Values from experiment

composition, source, Schottky barrier for electrons [meV]
"Si (n-type, scattering-theory analysis of yield, with Au, 165 K)", experimental, 835
"MoS2 (from transistor contacts, with Sc)", experimental, 30